Experimental results

Researchers measured Ag (low-temperature limit, calorimetric) and found that its Debye temperature is 226 K.
When Mo0.9Re0.1 (β (bcc), calorimetric) is measured, the Debye temperature is 440 K.
When CdSnAs2 (T to 0 K) is measured, the Debye temperature is 234.4 K.
Researchers measured MnF2 (P42/mnm, rutile, elastic) and found that its Debye temperature is 367 K.
When UIr2 (Fd-3m, polycrystal, MgCu2 type, calorimetric) is measured, the Debye temperature is 227 K.
When CsCl (Pm-3m, CsCl structure, from room-temperature elastic constants, elastic, 298 K) is measured, the Debye temperature is 159 K.
When LiF (from specific heat between half and 1.5 times theta, calorimetric) is measured, the Debye temperature is 650 K.
When Ge (low temperature limit) is measured, the Debye temperature is 374 K.
Researchers measured In (extrapolated to 0 K, normal state, calorimetric) and found that its Debye temperature is 108 K.
Researchers measured Mn (calorimetric) and found that its Debye temperature is 450 K.
Researchers measured Re (hexagonal) and found that its Debye temperature is 310 K.
Researchers measured V (Debye fit to heat capacity where Cv is about half the Dulong-Petit value, calorimetric) and found that its Debye temperature is 390 K.
Researchers measured Pd (from the -2 moment of the phonon spectrum (Debye-Waller type)) and found that its Debye temperature is 257 K.
Researchers measured TiC (per gram-atom basis, average or preferred value, elastic) and found that its Debye temperature is 940 K.
When In (low-temperature value) is measured, the Debye temperature is 108 K.
Researchers measured KF and found that its Debye temperature is 336 K.